Experimental results

## TiC (298 K)
Measured results
resistivity: 105 μΩ cm

## Zn (printed as electrical conductivity, 293 K)
Measured results
resistivity: 5.68 μΩ cm

## CeB6 (cubic)
Measured results
resistivity: 43 μΩ cm

## Re (polycrystal, 573.2 K)
Measured results
resistivity: 39.7 μΩ cm

## Ni (Fm-3m, cubic, bulk)
Measured results
resistivity: 7.1 μΩ cm

## W (3273 K)
Measured results
resistivity: 102.28 μΩ cm

## Na (293 K)
Measured results
resistivity: 4.65 μΩ cm

## Al65Cu20Co15 (decagonal quasicrystal, in quasiperiodic plane, in the basal plane, 298 K)
Measured results
resistivity: 405 μΩ cm

## Cu0.994Pd0.006 (99 wt% Cu, 400 K)
Measured results
resistivity: 2.92 μΩ cm

## V3N (hexagonal)
Measured results
resistivity: 123 μΩ cm

## Al (annealed, 195 K)
Measured results
resistivity: 1.64 μΩ cm

## Na (302.55 K)
Measured results
resistivity: 5.23 μΩ cm